Experimental results

Hg (solid, 200 K) by measurement -> linear thermal expansion coefficient 49 10⁻⁶/K
I by measurement -> linear thermal expansion coefficient 84 10⁻⁶/K
Pt0.552Rh0.448 (composition converted from wt%, 293 to 1473 K) by measurement -> linear thermal expansion coefficient 11 10⁻⁶/K
Al2O3 (ceramic, cutting-tool ceramic) by measurement -> linear thermal expansion coefficient 8.5 10⁻⁶/K